Experimental results

- Lu2O3 (Ia-3, cubic): band gap (lab-measured) 5.8 eV
- SiC (hexagonal, indirect, 298 K): band gap (lab-measured) 2.98 eV
- Cu3AsSe4 (thermal gap, transport): band gap (lab-measured) 0.76 eV
- InP (direct, 300 K): band gap (lab-measured) 1.34 eV
- CdS (P63mc, wurtzite, direct): band gap (lab-measured) 2.45 eV
- KCl (film, absorption shoulder assigned to onset of band-to-band transitions, optical absorption): band gap (lab-measured) 8.5 eV
- Ba2BiInSe5 (Cmc21): band gap (lab-measured) 1.4 eV
- PbTe (Fm-3m, rocksalt, direct, 373 K): band gap (lab-measured) 0.34 eV
- PbS (Fm-3m, rock-salt, direct, at L point, 0 K): band gap (lab-measured) 0.29 eV
- Cs3Sb (film, p-type, polycrystalline): band gap (lab-measured) 1.6 eV
- In0.3Ga0.7As: band gap (lab-measured) 1.0 eV
- GaN (F-43m, film, zincblende, direct, low temperature, grown on MgO, optical spectra): band gap (lab-measured) 3.3 eV